{"formula": "Pb", "source": "experimental", "heat capacity [J/(mol K)]": 25.92}